Experiment gives CdTe (F-43m, zinc blende, 298 K) an elastic constant C12 of 37 GPa.
Experiment gives Gd (P63/mmc, hcp, 298 K) an elastic constant C12 of 26 GPa.
Experiments find that Be (298 K) has an elastic constant C12 of 27 GPa.
Experiment gives Nb (Im-3m, bcc, 300 K) an elastic constant C12 of 134 GPa.
Experiment gives KF (Fm-3m, NaCl type, 298 K) an elastic constant C12 of 15 GPa.
Experiments find that NaBi(MoO4)2 (scheelite type) has an elastic constant C12 of 52 GPa.
Experiment gives Te (293 K) an elastic constant C12 of 9 GPa.
Experiment gives AgBr (623 K) an elastic constant C12 of 26 GPa.